Measured properties

## K2Sn(OH)6 (R-3, Na2Sn(OH)6 type)
Measured results
unit cell: c = 12.78 Å